According to lab measurements, GaP (cubic) has a zone-centre TO phonon of 367 cm⁻¹. In the laboratory, SiC (F-43m, 3C, 6 K) shows a zone-centre TO phonon of 798 cm⁻¹. In the laboratory, SiC (film, zincblende, laser-ablated 108 nm film on Si) shows a zone-centre TO phonon of 799 cm⁻¹. According to lab measurements, InAs has a zone-centre TO phonon of 210 cm⁻¹. In the laboratory, MgO (85 K) shows a zone-centre TO phonon of 406 cm⁻¹. According to lab measurements, Si (film, crystalline Si peak in PECVD film) has a zone-centre TO phonon of 520 cm⁻¹. According to lab measurements, EuSe (Fm-3m, cubic, 4.2 K) has a zone-centre TO phonon of 130 cm⁻¹. In the laboratory, Ge (zone-centre Raman mode, TO and LO degenerate, 80 K) shows a zone-centre TO phonon of 304 cm⁻¹. In the laboratory, ZnSe (F-43m, zincblende, 298 K) shows a zone-centre TO phonon of 209 cm⁻¹. According to lab measurements, CsBr has a zone-centre TO phonon of 73 cm⁻¹. According to lab measurements, ZnSe (F-43m, zincblende) has a zone-centre TO phonon of 215 cm⁻¹. According to lab measurements, GaN (P63mc, wurtzite, A1, along c, 298 K) has a zone-centre TO phonon of 533 cm⁻¹. According to lab measurements, ZnO (P63mc, wurtzite, E1) has a zone-centre TO phonon of 426 cm⁻¹. According to lab measurements, TlCl (Pm-3m, CsCl type) has a zone-centre TO phonon of 64 cm⁻¹. According to lab measurements, GaN (hexagonal, A1, along c, 298 K) has a zone-centre TO phonon of 533 cm⁻¹. In the laboratory, CaF2 (Fm-3m, fluorite, F1u mode) shows a zone-centre TO phonon of 266 cm⁻¹. In the laboratory, SrF2 (Fm-3m, fluorite, 298 K) shows a zone-centre TO phonon of 219 cm⁻¹. In the laboratory, GaP0.977N0.023 (film, GaN-like mode, tensile strained layer on GaP, 298 K) shows a zone-centre TO phonon of 495 cm⁻¹. In the laboratory, InN (P63mc, film, wurtzite, polycrystalline film) shows a zone-centre TO phonon of 485 cm⁻¹. In the laboratory, InN (F-43m, film, 2.2e+19 carriers per cm³, zincblende) shows a zone-centre TO phonon of 469 cm⁻¹. In the laboratory, Si (Fd-3m, diamond, 298 K) shows a zone-centre TO phonon of 519 cm⁻¹. In the laboratory, InSb (600 K) shows a zone-centre TO phonon of 176 cm⁻¹. According to lab measurements, Hg0.91Mn0.09Te (main lattice oscillator of several, 77 K) has a zone-centre TO phonon of 118 cm⁻¹. In the laboratory, ZnS (cubic, 298 K) shows a zone-centre TO phonon of 271 cm⁻¹.